Reported measurements

According to lab measurements, AlCl3(H2O)6 (298 K) has a standard entropy of 318 J/(mol K).
According to lab measurements, Ca3(PO4)2 (298 K) has a standard entropy of 241 J/(mol K).
In the laboratory, Na2SO4 (thenardite) shows a standard entropy of 150 J/(mol K).
According to lab measurements, GeO (brown form, 298.15 K) has a standard entropy of 50 J/(mol K).